Values from experiment

FeS2 (Pa-3, pyrite, 473 K) was studied experimentally, and its elastic constant C11 equals 379 GPa.